When Ir (enthalpy of atomisation at 298 K, 298.15 K) is measured, the cohesive energy is 665 kJ/mol.
When Tc (standard enthalpy of atomisation at 298 K, 298 K) is measured, the cohesive energy is 677 kJ/mol.
When BeO (enthalpy of atomisation at 298 K, 298.15 K) is measured, the cohesive energy is 1180 kJ/mol.
Researchers measured Ti (standard enthalpy of atomisation, 298 K) and found that its cohesive energy is 470 kJ/mol.
When Te (standard enthalpy of atomisation) is measured, the cohesive energy is 197 kJ/mol.
Researchers measured Os (standard atomization enthalpy) and found that its cohesive energy is 782 kJ/mol.
Researchers measured C (standard enthalpy of atomization at 25 C, most stable form, 298 K) and found that its cohesive energy is 718 kJ/mol.
When Ba (sublimation enthalpy to atoms at 298 K, 298 K) is measured, the cohesive energy is 178 kJ/mol.